Laboratory data

| composition | unit cell, measured |
|---|---|
| ZrGa3 (I4/mmm, ZrAl3 type (DO23)) | a = 3.98 Å |
| KYbSiS4 (monoclinic) | a = 6.32 Å |